compound, source, unit cell
CaAl2SiO6 (diopside type), experimental, "a = 9.615 Å, b = 8.661 Å, c = 5.272 Å"
"ZrAl2 (P63/mmc, C14)", experimental, "a = 5.275 Å, c = 8.736 Å"